Values from experiment

- Be (mean over the temperature range, 293 to 373 K): heat capacity (lab-measured) 4.2 cal/(mol K)
- ZnWO4 (298 K): heat capacity (lab-measured) 30 cal/(mol K)
- RhO (293 K): heat capacity (lab-measured) 13 cal/(mol K)
- C (298.15 K): heat capacity (lab-measured) 2 cal/(mol K)